Experimental results

composition, source, thermal conductivity [W/(cm K)]
"TiN (ceramic, 88% dense, nitrogen-deficient, 773.2 K)", lab-measured, 0.267
"Al (film, 20 nm thick film, 300 K)", lab-measured, 0.73
"SiO2 (amorphous, fibres)", lab-measured, 0.014
"GaAs (impure, 300 K)", lab-measured, 0.44
"WC (specimen found cracked after test, 1659.3 K)", lab-measured, 0.484
Os (at 273 or 293 K), lab-measured, 0.88
"GaAs (F-43m, zincblende)", lab-measured, 0.54
"Sn (β (white tin, tetragonal), 273 K)", lab-measured, 0.63
"Cr2O3 (solid at melting point, 2538 K)", lab-measured, 0.04
"Al2SiO4F2 (topaz, natural colorless topaz, some OH may replace F, along a, 785.2 K)", lab-measured, 0.0632
"SiO2 (amorphous, 300 K)", lab-measured, 0.01
"CaSnO3 (specimen density 5.08 g/cm3, 0.57% water absorption, 318.7 K)", lab-measured, 0.0327
Sn (500 K), lab-measured, 0.596
"Si (film, polycrystalline film (polysilicon))", lab-measured, 0.34
GaN, lab-measured, 2.5
"Pb (Fm-3m, fcc, 298 K)", lab-measured, 0.346
"Zr (commercial purity, typical value, 298 K)", lab-measured, 0.2
Ni (700 K), lab-measured, 0.653
"ZnO (P63mc, (000-1) face, wurtzite, O face)", lab-measured, 1.1
"W (99.99+% pure, 900 K)", lab-measured, 1.24
"Ge (high-purity specimen, 600 K)", lab-measured, 0.273
"Al2O3 (R-3c, corundum, ruby, 0.05-1 wt% Cr2O3 doped)", lab-measured, 0.384
"Mn (cubic, 300 K)", lab-measured, 0.08
"Ti (purity at least 99.9%, 80 K)", lab-measured, 0.339